[experimental] Be2C (293 K): Young's modulus = 313.81 GPa
[experimental] Fe: Young's modulus = 211.9 GPa